Researchers measured MgGa2O4 (Fd-3m, spinel, from measured c44 and density, along [100], 295 K) and found that its transverse speed of sound is 4940 m/s.
When Th (Fm-3m, fcc) is measured, the transverse speed of sound is 1630 m/s.
Researchers measured Be (293 K) and found that its transverse speed of sound is 8880 m/s.
When Cu0.706Zn0.294 (brass, 70 Cu 30 Zn by weight) is measured, the transverse speed of sound is 2110 m/s.